Ta2O5 | lab-measured | static permittivity 27.7
CuI | lab-measured | static permittivity 7.1
Mg0.95Zn0.05TiO3 (ceramic, at 7 GHz, sintered at 1300 C) | lab-measured | static permittivity 17.1
GaAs (table mostly at 300 K) | lab-measured | static permittivity 13.13
SiO2 | lab-measured | static permittivity 3.9
Sr2Zn4Ti15O36 (ceramic, at 10 GHz) | lab-measured | static permittivity 44
SrTiO3 (perovskite, at 1 MHz) | lab-measured | static permittivity 277
Gd2BaCuO5 (ceramic, microwave frequency) | lab-measured | static permittivity 16
BaTiO3 (film, perovskite, at 1 kHz, 0.50 um sol-gel polycrystalline film on BaPbO3, grains below 0.05 um, 293 K) | lab-measured | static permittivity 280
MgNb2O6 (5 to 500 kHz, along a, 298 K) | lab-measured | static permittivity 16.4
Sr2Nb2O7 (ceramic, at 1 kHz, hot pressed, grain-oriented, perpendicular to forging direction, 293 K) | lab-measured | static permittivity 52
ZnS (from constant reflectivity beyond 45 um) | lab-measured | static permittivity 8.1
Ca2YTaO6 (ceramic, microwave frequency) | lab-measured | static permittivity 27
RbBr (Fm-3m, NaCl structure, 298 K) | lab-measured | static permittivity 4.9
LiNbO3 (unclamped, along a) | lab-measured | static permittivity 78
BaNd0.8Sm1.2Ti5O14 (ceramic, at microwave frequency) | lab-measured | static permittivity 71.8
KSr2Nb5O15 (tetragonal, along c, 298 K) | lab-measured | static permittivity 1000
EuO (Fm-3m) | lab-measured | static permittivity 23.9
SiO2 (amorphous, fused silica, at 25 GHz, 298 K) | lab-measured | static permittivity 3.78
KAl2(AlSi3O10)(OH)2 (muscovite) | lab-measured | static permittivity 7.3
Bi4Ti3O12 (monoclinic, along c, 298 K) | lab-measured | static permittivity 140
Ba3La2Ti2Nb1.5Ta0.5O15 (ceramic, microwave) | lab-measured | static permittivity 47.9
Ca0.7Nd0.3Ti0.7Al0.3O3 (ceramic, microwave frequency) | lab-measured | static permittivity 45
CuCl (F-43m, zincblende, unclamped) | lab-measured | static permittivity 10